By experiment, one obtains for BN (ceramic, hot pressed, microwave to millimeter-wave) a static permittivity of 4.87.